{"formula": "LiBr", "source": "measured", "Schottky defect formation energy [kJ/mol]": 173}
{"formula": "LiBr (Fm-3m, sodium chloride structure)", "source": "measured", "Schottky defect formation energy [kJ/mol]": 173}